Experimental results

Experiment gives Si (E-center, acceptor (-/0), for phosphorus-vacancy pair) a defect level below the conduction band of 0.45 eV.